Values from experiment

[experimental] B (powder, H-154 (hexagonal)): density = 2.33 g/cm³
[experimental] CoAs2 (monoclinic, 300 K): density = 7.479 g/cm³
[experimental] H2 (solid, 14 K): density = 0.087 g/cm³
[experimental] AgFeS2 (lenaite, tetragonal, from X-ray cell): density = 4.63 g/cm³